Measured properties

compound & method & bulk modulus [GPa] \\
\hline
Pt (cubic, 298 K) & experiment & 282.7 \\
Co & experiment & 190.1 \\